[measured] ZnO (Hall, 100 K): electron mobility = 1000 cm²/(V s)
[measured] GaAs (doping 1e14 to 1e15 cm-3, 300 K): electron mobility = 9200 cm²/(V s)